Measured properties

When ThSi2 (β, hexagonal, theoretical (X-ray) density) is measured, the density is 7.78 g/cm³.
When NbO2 (tetragonal, rutile type) is measured, the density is 5.9 g/cm³.
When TiCl3 (approximate) is measured, the density is 2.68 g/cm³.
When La2O2S (hexagonal, Tb-doped phosphor) is measured, the density is 5.73 g/cm³.
Researchers measured Cu3SbS4 (I-42m, famatinite, X-ray density, 299 K) and found that its density is 4.687 g/cm³.
Researchers measured Sn (initial density of shock-test sample) and found that its density is 7.287 g/cm³.
When Ba(ReO4)2 is measured, the density is 5.91 g/cm³.
When TiO2 (P42/mnm, rutile, synthetic, from specific gravity) is measured, the density is 4.26 g/cm³.
Researchers measured Hf (hcp, 293 K) and found that its density is 13.09 g/cm³.
Researchers measured SrAlSiN3 (orthorhombic, calculated from X-ray cell) and found that its density is 4.145 g/cm³.
Researchers measured MnS2 (Pa-3, hauerite (pyrite type), calculated from lattice constants) and found that its density is 3.444 g/cm³.
Researchers measured Mn(OH)2 (pyrochroite, 286 K) and found that its density is 3.258 g/cm³.
When H2MnAl(PO4)2(OH)(H2O)6 (sinkankasite, calculated from X-ray cell) is measured, the density is 2.25 g/cm³.
Researchers measured Ti2O3 (298 K) and found that its density is 4.5868 g/cm³.
When NH4MgPO4(H2O)6 (Pmn21, struvite, calculated from lattice constants) is measured, the density is 1.706 g/cm³.
Researchers measured AgBiS2 (matildite, calculated from X-ray cell) and found that its density is 6.99 g/cm³.